Measured properties

W (1500 K) by measurement -> thermal conductivity 1.1 W/(cm K)